| Compound | Band gap (eV) |
|---|---|
| SiP2 | 2.0 |
| Ba3Si6O12N2 | 5.25 |
| Ce3Br(SiS4)2 | 2.82 |
| Co2Si | 0 |
| CePtSi3 | 0 |
| LiGaSiS4 | 4.11 |
| PrSi2 | 0 |
| CaAlSiN3 | 4.91 |
| Ag2PbSiS4 | 1.87 |
| ZrSi2 | 0 |